{"formula": "PbI2", "source": "lab-measured", "cohesive energy [eV per atom]": 1.97}
{"formula": "SbF3", "source": "lab-measured", "cohesive energy [eV per atom]": 3.66}
{"formula": "C (four-coordinate structure)", "source": "lab-measured", "cohesive energy [eV per atom]": 7.39}
{"formula": "BI3", "source": "lab-measured", "cohesive energy [eV per atom]": 2.38}
{"formula": "Si (evaporation enthalpy of the crystal)", "source": "lab-measured", "cohesive energy [eV per atom]": 4.72}
{"formula": "I (standard sublimation enthalpy, 298 K)", "source": "lab-measured", "cohesive energy [eV per atom]": 1.107}
{"formula": "Ba (Im-3m, bcc)", "source": "lab-measured", "cohesive energy [eV per atom]": 1.86}
{"formula": "La (enthalpy of atomisation at 298 K, 298 K)", "source": "lab-measured", "cohesive energy [eV per atom]": 4.3191}